Values from experiment

Measurements on Fe2N (zeta) yield a unit cell of b = 4.83 Å, c = 4.43 Å.